Laboratory data

compound, source, linear thermal expansion coefficient [10⁻⁶/K]
"Be (in the basal plane, 293 K)", measured, 12
Al (wire), measured, 24